Measured properties

As measured, BaCa(CO3)2 (P321, at 589 nm, paralstonite, along c) is found to have a refractive index of 1.5.

Zr0.88Y0.24O2.12 (at 4000 nm, 298 K) was studied experimentally, and its refractive index equals 2.1.

ZrO2 (mean index) was studied experimentally, and its refractive index equals 2.2.

As measured, SrCoF4 (at 589 nm, greatest principal value) is found to have a refractive index of 1.5.